Experimental results

Task: give the experimental result for NiP2 (NiP2 type, monoclinic).
Answer: unit cell a = 6.366 Å

Q: What unit cell has been measured for YbCl3 (monoclinic)?
A: a = 6.741 Å, b = 11.657 Å, c = 6.384 Å.

Q: What unit cell has been measured for Zr0.82Y0.36O2.18 (cubic)?
A: a = 5.164 Å.

Q: What unit cell has been measured for U3As4 (I-43d, Th3P4 type)?
A: a = 8.507 Å.

Q: What unit cell has been measured for Sb2Te3?
A: a = 4.26 Å.

Task: give the experimental result for Ca(Ni0.5W0.5)O3 (perovskite, orthorhombic).
Answer: unit cell a = 5.55 Å, b = 5.4 Å, c = 7.7 Å

Q: What unit cell has been measured for K2CaCo(NO2)6 (J2_1 or related type, cubic)?
A: a = 10.19 Å.

Q: What unit cell has been measured for NaCd2 (Fd-3m)?
A: a = 30.56 Å.

Q: What unit cell has been measured for Ti3P (Ti3P type (tP32))?
A: a = 9.959 Å, c = 4.987 Å.

Task: give the experimental result for XeO3 (orthorhombic).
Answer: unit cell a = 6.163 Å, b = 8.115 Å, c = 5.234 Å

Q: What unit cell has been measured for Mo3Si (Pm-3n, A15)?
A: a = 4.89 Å.

Q: What unit cell has been measured for Er3Fe5O12 (Ia-3d, garnet)?
A: a = 12.33 Å.

Task: give the experimental result for GdSi2 (I41/amd, ThSi2 type, along c).
Answer: unit cell c = 13.61 Å

Task: give the experimental result for Ca2(BN2)H (orthorhombic).
Answer: unit cell a = 9.201 Å, b = 3.668 Å, c = 9.987 Å

Q: What unit cell has been measured for Ta3Ge (I-4, high-temperature, Fe3P type)?
A: a = 10.36 Å, c = 5.16 Å.

Task: give the experimental result for V0.98Re0.02O2 (powder, M1 (monoclinic, MoO2 type), 295 K).
Answer: unit cell a = 5.746 Å, b = 4.535 Å, c = 5.389 Å